Laboratory data

[experimental] Pd3Pb (Pm-3m, Cu3Au type, alloy in Pd3Pb + Pd3Pb2 two-phase field): unit cell = a = 4.021 Å
[experimental] Ca0.5TiS2: unit cell = a = 3.44 Å, c = 20.06 Å
[experimental] C40NbCl5.2 (stage 3 graphite intercalation compound, c-axis identity period (layer repeat)): unit cell = c = 16.21 Å
[experimental] Ag3Pb2Sb3S8 (diaphorite, orthorhombic): unit cell = c = 5.95 Å